ZrN was studied experimentally, and its Young's modulus equals 400 GPa. As measured, Si (approximate, AFM tip material) is found to have a Young's modulus of 165 GPa. Tb was studied experimentally, and its Young's modulus equals 57.47 GPa. Fe (α, along [100]) was studied experimentally, and its Young's modulus equals 132.39 GPa. Al (polycrystal, random grain orientation) was studied experimentally, and its Young's modulus equals 70 GPa. As measured, BeO (ceramic) is found to have a Young's modulus of 317 GPa. Al2O3 (approximate value) was studied experimentally, and its Young's modulus equals 415 GPa. SiC (F-43m, ceramic, β) was studied experimentally, and its Young's modulus equals 400 GPa. As measured, Al2O3 (ceramic, alumina) is found to have a Young's modulus of 360 GPa. Cu (polycrystal, annealed, 98.82% Cu) was studied experimentally, and its Young's modulus equals 122.98 GPa. As measured, SiC (whiskers, mostly beta) is found to have a Young's modulus of 490 GPa. As measured, Be (polycrystal, commercial grade I-70A) is found to have a Young's modulus of 287 GPa. Si3N4 (ceramic, typical structural ceramic) was studied experimentally, and its Young's modulus equals 305 GPa. ZnS (polycrystal, hot-pressed Irtran, 298 K) was studied experimentally, and its Young's modulus equals 96.5 GPa. Al (533 K) was studied experimentally, and its Young's modulus equals 55 GPa. Cu0.7Zn0.3 (70-30 brass, average of handbook values) was studied experimentally, and its Young's modulus equals 110 GPa. In (face-centered tetragonal) was studied experimentally, and its Young's modulus equals 10.8 GPa. Pt was studied experimentally, and its Young's modulus equals 157.19 GPa. As was studied experimentally, and its Young's modulus equals 75.8 GPa. SiC (ceramic, hot-pressed, 293 K) was studied experimentally, and its Young's modulus equals 450 GPa. As measured, Ti (hexagonal, 298 K) is found to have a Young's modulus of 107 GPa. As measured, Nb (polycrystal, cast niobium, 293 K) is found to have a Young's modulus of 110 GPa. As measured, W (300 K) is found to have a Young's modulus of 409 GPa. As measured, Fe (soft, 293 K) is found to have a Young's modulus of 211.4 GPa. As measured, Ag (annealed) is found to have a Young's modulus of 80.6 GPa. SiO2 (amorphous, fibre) was studied experimentally, and its Young's modulus equals 73 GPa. As measured, Si ((111) face, face is wafer orientation) is found to have a Young's modulus of 188 GPa. SiO2 (amorphous, film, thermal oxide, 1 um thick) was studied experimentally, and its Young's modulus equals 64 GPa. As measured, Al2O3 (sapphire) is found to have a Young's modulus of 470 GPa. Zr (hexagonal) was studied experimentally, and its Young's modulus equals 88 GPa. As measured, Ti (P63/mmc, α (hcp), commercially pure) is found to have a Young's modulus of 110 GPa. Ta0.8W0.2 (polycrystal, powder metallurgy, read from smoothed curve) was studied experimentally, and its Young's modulus equals 269 GPa.